Q: What density has been measured for Ni(H2O)2B2P2O8(OH)2(H2O) (monoclinic, calculated from X-ray cell)?
A: 2.6 g/cm³.

Task: give the experimental result for NaIO3 (orthorhombic, 298 K).
Answer: density 4.3 g/cm³

Task: give the experimental result for K3PO4 (orthorhombic, listed as specific gravity, 290 K).
Answer: density 2.6 g/cm³

Task: give the experimental result for CdCr2S4 (Fd-3m, spinel).
Answer: density 4.3 g/cm³

Task: give the experimental result for ZnSe (300 K).
Answer: density 5.3 g/cm³

Q: What density has been measured for TlAl(SeO4)2(H2O)12 (alum)?
A: 2.5 g/cm³.

Task: give the experimental result for CaCo(OH)(AsO4) (P212121, cobaltaustinite).
Answer: density 4.2 g/cm³

Q: What density has been measured for CaAl2Si2O8 (amorphous, anorthite-composition glass, specific gravity)?
A: 2.7 g/cm³.

Q: What density has been measured for As (298 K)?
A: 5.8 g/cm³.

Task: give the experimental result for Tb2O2S (hexagonal).
Answer: density 7.7 g/cm³

Q: What density has been measured for CoB?
A: 7.3 g/cm³.

Q: What density has been measured for ZnI2 (hexagonal)?
A: 4.7 g/cm³.

Q: What density has been measured for Cs2FeGe4S10(H2O)0.42 (tetragonal, calculated from cell, 173 K)?
A: 3 g/cm³.

Q: What density has been measured for ThTe3 (monoclinic)?
A: 7.4 g/cm³.

Task: give the experimental result for Ru (293 K).
Answer: density 12 g/cm³

Q: What density has been measured for MoS2 (molybdenite, synthetic)?
A: 5.1 g/cm³.